{"formula": "Al(OH)3 (gibbsite)", "source": "experimental", "monoclinic angle β [°]": 95}
{"formula": "KGd(WO4)2 (monoclinic I2/c)", "source": "experimental", "monoclinic angle β [°]": 94}
{"formula": "CsErP2O7", "source": "experimental", "monoclinic angle β [°]": 104}
{"formula": "Bi2Mo3O12", "source": "experimental", "monoclinic angle β [°]": 115}
{"formula": "PbZr0.52Ti0.48O3 (ceramic, monoclinic perovskite, 20 K)", "source": "experimental", "monoclinic angle β [°]": 91}
{"formula": "Mg(PO3OH)(H2O)7 (phosphorrösslerite)", "source": "experimental", "monoclinic angle β [°]": 95}
{"formula": "BaSb2S4", "source": "experimental", "monoclinic angle β [°]": 101}
{"formula": "Na2Fe2Al10(PO4)8(OH)12(H2O)4 (burangaite)", "source": "experimental", "monoclinic angle β [°]": 111}
{"formula": "CdDy4S7 (Y5S7 type)", "source": "experimental", "monoclinic angle β [°]": 106}
{"formula": "RbZn(HSeO3)2Br (monoclinic)", "source": "experimental", "monoclinic angle β [°]": 104}
{"formula": "Ca4(PO4)2O (monoclinic)", "source": "experimental", "monoclinic angle β [°]": 91}
{"formula": "Na(UO2)(SO4)(OH)(H2O)2 (plášilite)", "source": "experimental", "monoclinic angle β [°]": 112}
{"formula": "Na4.24Ag1.76Ge2Se7 (monoclinic)", "source": "experimental", "monoclinic angle β [°]": 103}
{"formula": "ThTe3 (monoclinic)", "source": "experimental", "monoclinic angle β [°]": 98}
{"formula": "K2Ta(O2)F5(H2O) (monoclinic)", "source": "experimental", "monoclinic angle β [°]": 97}
{"formula": "Pb14Sb30S54O5 (scainiite)", "source": "experimental", "monoclinic angle β [°]": 104}